Experimental results

formula & method & thermal conductivity [W/(m K)] \\
\hline
Ta & experiment & 61 \\